Measured properties

Al68.7Pd21.7Mn9.6 (quasicrystal) by measurement -> Young's modulus 166 GPa
ZrB2 (ceramic, hot-pressed, inert atmosphere, several percent ZrC and ZrO2 impurity, softened by grain-boundary creep, 2273 K) by measurement -> Young's modulus 100 GPa
SiC (ceramic, density 3.1 g/cm3) by measurement -> Young's modulus 426 GPa
SiO2 (amorphous, fused quartz) by measurement -> Young's modulus 71 GPa
Ni (fcc, derived from single-crystal elastic constants, along [331]) by measurement -> Young's modulus 216 GPa
Pt (polycrystal, hard drawn, 50% cold work, 293 K) by measurement -> Young's modulus 156 GPa
C (diamond) by measurement -> Young's modulus 1080 GPa
P (black phosphorus, few-layer nanosheet, along zigzag) by measurement -> Young's modulus 59 GPa
Mg (fiber) by measurement -> Young's modulus 41 GPa
B4C (whisker, tensile modulus along whisker axis) by measurement -> Young's modulus 490 GPa
NiTi (austenite) by measurement -> Young's modulus 62 GPa
K0.5Na0.5NbO3 (orthorhombic, within a domain, away from domain walls) by measurement -> Young's modulus 120 GPa
SiC (ceramic, 6H, sintered with 0.6 wt% B and 2 wt% C, 1.9% porosity, 96% 6H) by measurement -> Young's modulus 401 GPa
Be (polycrystal, hcp, hot-pressed, tensile modulus, 293 K) by measurement -> Young's modulus 302 GPa
Al by measurement -> Young's modulus 70 GPa
Sb (polycrystal, annealed, commercial purity) by measurement -> Young's modulus 76 GPa
TiB by measurement -> Young's modulus 371 GPa
Si3N4 (ceramic, ceramic of density 3.1 g/cm3) by measurement -> Young's modulus 276 GPa
C (film, hard carbon, 100 nm thick on Si, substrate effect corrected) by measurement -> Young's modulus 350 GPa
Si3N4 (298 K) by measurement -> Young's modulus 303 GPa
Pt0.899Ir0.101 (673 K) by measurement -> Young's modulus 188 GPa
Al2O3 (ceramic, 99.9% purity, density 3.92 g/cm3) by measurement -> Young's modulus 386 GPa
Mo2B5 by measurement -> Young's modulus 685 GPa
Cu (commercially pure wrought copper, C10100-C10300) by measurement -> Young's modulus 117 GPa